Values from experiment

| composition | nanoindentation hardness [GPa], experimental |
|---|---|
| SiO2 (amorphous, fused quartz) | 9.25 |
| TiN (film, 3.0 um ion-beam-assisted film on high-speed steel, 20 g load) | 30 |
| TiB2 | 34.8 |
| AlN (film, hexagonal (hcp-AlN), HiPIMS film sputtered at 3 mTorr, (002) oriented, on substrate, 298 K) | 17.48 |
| Si ((111) face) | 11.2 |
| Si (65 uN load, 2.5 nm depth, raised by size effect or surface film) | 16.6 |
| ZrC0.85 (ceramic) | 20.8 |
| Bi2Te3 (polycrystal, commercial n-type material, ball-milled and consolidated, no Ru added, 20 mN load) | 1.75 |